By experiment, one obtains for Mo6S3Br6 (Cmcm, X-ray density, 100 K) a density of 5.7 g/cm³.
By experiment, one obtains for Ba3Zn2Fe24O41 (P63/mmc, Z-type hexaferrite) a density of 5.4 g/cm³.
By experiment, one obtains for Pu (γ, face-centred, X-ray density for Pu atomic weight 244, 483 K) a density of 18 g/cm³.
By experiment, one obtains for Se (red) a density of 4.5 g/cm³.
Measurements on Ti (hcp, 293 K) yield a density of 4.5 g/cm³.
Measurements on Pd40Cu30Ni10P20 (amorphous, as-solidified melt-spun ribbon) yield a density of 9.3 g/cm³.
By experiment, one obtains for Fe80P20 (amorphous) a density of 7.1 g/cm³.
By experiment, one obtains for MoTe2 a density of 7.7 g/cm³.
Measurements on Se (P21/c, δ monoclinic (Se8 rings)) yield a density of 4.5 g/cm³.
By experiment, one obtains for U (orthorhombic, 298 K) a density of 19 g/cm³.
Measurements on UB12 yield a density of 5.9 g/cm³.
Measurements on Sn (white, cast, 298 K) yield a density of 7.3 g/cm³.
By experiment, one obtains for ReF4 (tetragonal, 298 K) a density of 7.5 g/cm³.
Measurements on Pb14Sb30O5S54 (scainiite, monoclinic) yield a density of 5.6 g/cm³.
By experiment, one obtains for SrO2(H2O)8 (P4/mmm) a density of 1.9 g/cm³.
By experiment, one obtains for Ba(OH)2 (298 K) a density of 4.5 g/cm³.
Measurements on Ag2Ga2SiS6 (α, tetragonal, calculated from X-ray cell) yield a density of 4 g/cm³.
Measurements on LiNH2 (given as specific gravity) yield a density of 1.2 g/cm³.
By experiment, one obtains for HgS (cinnabar, specific gravity of mineral) a density of 8.1 g/cm³.
By experiment, one obtains for SiO2 (quartz (rose quartz)) a density of 2.6 g/cm³.
By experiment, one obtains for Cu1.94Mg1.06Ba6Sn4S16 (cubic, calculated from X-ray cell) a density of 4.2 g/cm³.
By experiment, one obtains for Nd (β, cubic, high-temperature phase) a density of 6.8 g/cm³.
Measurements on Cu (298 K) yield a density of 8.8 g/cm³.
By experiment, one obtains for KFe3AlSi3O10(OH)2 (annite) a density of 3.3 g/cm³.
Measurements on Na2Ti2Si2O9 (ramsayite) yield a density of 3.4 g/cm³.
By experiment, one obtains for SiO2 (quartz, natural mineral, specific gravity) a density of 2.6 g/cm³.
Measurements on Sc2S3 (orthorhombic, 298 K) yield a density of 2.9 g/cm³.
By experiment, one obtains for Na6CaAl6Si6O24SO4 (hauyne) a density of 2.5 g/cm³.
Measurements on CaTiSiO5 (sphene, specific gravity) yield a density of 3.5 g/cm³.
By experiment, one obtains for MgSiO3 (Pbcn, protoenstatite, 293 K) a density of 3.1 g/cm³.
By experiment, one obtains for Nb (293 K) a density of 8.6 g/cm³.
Measurements on Na2BeF4 (α (hexagonal)) yield a density of 2.6 g/cm³.